Reported measurements

According to lab measurements, Bi7Ti4NbO21 has a ferroelectric Curie temperature of 841 °C.
According to lab measurements, BaTiO3 (approximate, tetragonal to cubic) has a ferroelectric Curie temperature of 120 °C.
In the laboratory, CaBi4Ti4O15 (ceramic) shows a ferroelectric Curie temperature of 788 °C.
According to lab measurements, KNbO3 (perovskite) has a ferroelectric Curie temperature of 412 °C.
According to lab measurements, Ba3NaYNb10O30 has a ferroelectric Curie temperature of 145 °C.
In the laboratory, Ba0.25Sr0.75Nb2O6 (P4bm) shows a ferroelectric Curie temperature of 75 °C.
According to lab measurements, PbTa2O6 (orthorhombic) has a ferroelectric Curie temperature of 265 °C.
In the laboratory, PbNb2O6 (tungsten bronze, metastable form, retained by rapid cooling with small additions) shows a ferroelectric Curie temperature of 560 °C.
According to lab measurements, Gd2(MoO4)3 has a ferroelectric Curie temperature of 150 °C.
According to lab measurements, Ba0.97Dy0.03Ti0.97Sc0.03O3 (ceramic, permittivity maximum, diffuse transition) has a ferroelectric Curie temperature of 80 °C.
In the laboratory, BaTiO3 (perovskite, unirradiated, tetragonal to cubic) shows a ferroelectric Curie temperature of 120 °C.
In the laboratory, Ba0.8Na0.2Nb1.8O5.4 (tetragonal tungsten bronze, solid solution with 80 mol% BaNb2O6, 20 mol% NaNbO3) shows a ferroelectric Curie temperature of 509 °C.
According to lab measurements, PbTiO3 (tetragonal) has a ferroelectric Curie temperature of 495 °C.
In the laboratory, PbZr0.51Ti0.47Li0.005Nb0.015O3 (ceramic) shows a ferroelectric Curie temperature of 380 °C.
In the laboratory, BaTiO3 (tetragonal to cubic) shows a ferroelectric Curie temperature of 120 °C.
According to lab measurements, Bi0.455Na0.465K0.01Ba0.07Ti0.98Nb0.02O3 (ceramic, textured, Bi0.5Na0.5TiO3 template) has a ferroelectric Curie temperature of 250 °C.
According to lab measurements, KNbO3 (perovskite, cubic-tetragonal transition) has a ferroelectric Curie temperature of 435 °C.
According to lab measurements, Pb(Zn0.1667Nb0.3333Zr0.235Ti0.265)O3 (ceramic, perovskite, permittivity maximum at 1 kHz, diffuse transition, sintered at 1150 C) has a ferroelectric Curie temperature of 246 °C.
In the laboratory, BaTiO3 (cubic to tetragonal on cooling, top-seeded solution grown) shows a ferroelectric Curie temperature of 132 °C.
According to lab measurements, Pb0.95Sr0.05Zr0.25Ti0.375Mg0.125Nb0.25O3 (ceramic) has a ferroelectric Curie temperature of 196 °C.
According to lab measurements, Pb3MgNb2O9 (perovskite) has a ferroelectric Curie temperature of -8 °C.
According to lab measurements, BaTiO3 (ceramic, tetragonal ferroelectric to cubic paraelectric) has a ferroelectric Curie temperature of 120 °C.
According to lab measurements, Sr0.61Ba0.39Nb2O6 (relaxor ferroelectric) has a ferroelectric Curie temperature of 81 °C.
In the laboratory, Ba0.75Sr0.25Nb2O6 (P4bm) shows a ferroelectric Curie temperature of 200 °C.